Laboratory data

Experiment gives SiC (6H, 300 K) a breakdown field of 4 MV/cm.
Experiments find that SiC (P63mc, 3e+16 carriers per cm³, 4H, n-type, donor density 3e16 cm-3, along c, 298 K) has a breakdown field of 2.8 MV/cm.